Reported measurements

Task: give the experimental result for KNiF3 (cubic perovskite).
Answer: Néel temperature 250 K

Task: give the experimental result for CoO (fcc Co sublattice).
Answer: Néel temperature 291 K

Task: give the experimental result for Sr(Cu0.96Zn0.04)2O3 (approximate, broad maximum near 4% Zn).
Answer: Néel temperature 8 K

Q: What Néel temperature has been measured for HoCu6Al6 (I4/mmm, ThMn12 type)?
A: 1.9 K.

Q: What Néel temperature has been measured for Ho (P63/mmc, hcp, incommensurate spiral order below this temperature)?
A: 132 K.

Q: What Néel temperature has been measured for CaFeAsF (orthorhombic)?
A: 118 K.

Q: What Néel temperature has been measured for Cs2MnCl4(H2O)2?
A: 1.8 K.

Task: give the experimental result for MnAl2O4 (Fd-3m, spinel, 6% Mn on B site).
Answer: Néel temperature 40 K